Experimental results

formula, source, optical gap [eV]
CdTe (optical measurements), lab-measured, 1.5
"MoSe2 (two-dimensional (atomically thin) crystal, not bulk)", lab-measured, 1.7
"GaP (approximate value, 298 K)", lab-measured, 2.2
"Al0.17Ga0.83N (film, excitonic band edge, exciton binding energy not added, low-density photoluminescence, 1.8 K)", lab-measured, 3.8
AgBr (table mostly from optical gaps), lab-measured, 2.8
"ZnO (P63mc, film, wurtzite, direct, film on glass, transmittance spectrum fit, 298 K)", lab-measured, 3.3
"MoO3 (film, CVD, as-deposited at 200 C, indirect allowed, Tauc plot)", lab-measured, 2.5
"C (Fd-3m, diamond)", lab-measured, 5.5